- Cd (P63/mmc, A3): heat capacity (measured) 26.32 J/(mol K)
- Na2S: heat capacity (measured) 82.89 J/(mol K)